| formula | density [g/cm³], measured |
|---|---|
| SiO2 (amorphous, film, CVD from SiH4 + O2 at 450 C, contains H, less dense) | 2.1 |
| Na2S (cubic) | 1.86 |
| Pt0.826Rh0.174 | 19.99 |
| NaAl(SO4)2(H2O)6 (tamarugite) | 2.05 |
| GdI3 (Ce-doped) | 5.2 |
| ZrSiO4 (zircon, mineral, from specific gravity) | 4.7 |
| (NH4)HCO3 (teschemacherite) | 1.58 |
| Pb (solid near melting point, 598 K) | 11.005 |
| B9P (rhombohedral) | 2.56 |
| Pb2Fe2Si2O9 (melanotekite) | 6.3 |
| Al (493.2 K) | 2.6577 |
| CaMgSi2O6 (diopside (pyroxene)) | 3.29 |